Reported measurements

| composition | superconducting temperature [K], measured |
|---|---|
| Nb0.6Zr0.4 (film, sputtered film, 50% of transition) | 10.7 |
| Mo0.6Tc0.4 | 12.8 |
| Tl2Ba2CaCu2O8 (Tl-2212, sample with 2.10 Tl atoms per formula unit) | 104 |
| Mo1.5Ru1.5B2 (Mo2IrB2 type, upper end of transition, 3.72 to 3.60 K) | 3.72 |
| YOsB2 (Pnma) | 1.9 |
| La70Al30 (amorphous) | 3.15 |
| CTa2 | 3.2 |
| UBe13 (cubic, approximate, bulk) | 0.9 |
| Ga (β) | 6 |
| Bi2Sr2Ca2Cu3O10 (Bi-2223, maximum for class) | 110 |
| Y2Pd(Ge0.95Si0.05)3 (P6/mmm, AlB2 type, maximum of the series, near this composition) | 3.48 |
| HgBa2Ca2Cu3O8 (film, Hg-1223, approximate, sol-gel film on (100) yttria-stabilised zirconia) | 135 |
| MoC (Fm-3m, B1) | 14 |
| Hg0.9W0.1Ba2CuO4 (1201, midpoint, as-synthesised) | 83 |
| GdMo6S8 (ceramic, Chevrel, zero-resistance temperature, zero field) | 1.3 |
| Ru (inclusion in Sr2RuO4-Ru eutectic crystal, in SQUID junction) | 0.5 |
| DyBa2Cu3O7 (ceramic, intragrain, after annealing in 250 bar oxygen, oxygen content 7-delta) | 92.3 |
| Ba0.6K0.4Fe2As2 | 36.5 |
| V (bcc) | 5.435 |
| Rh3La7 (P63mc, D10_2) | 2.58 |
| PtBiTe (pyrite type) | 1.15 |
| NbN | 17.3 |
| BaBi0.25Pb0.75O3 (maximum over the Pb composition range) | 13 |
| TaSe3 (pure, before hydrazine intercalation) | 2.2 |